Task: give the experimental result for Ag3Pb6Sb11S24 (P21/c, at 700 nm, ramdohrite, R2, higher of two polarised values).
Answer: reflectance 36.4 %